Experimental results

Mo | experimental | work function 4.53 eV
Sc (polycrystal) | experimental | work function 3.3 eV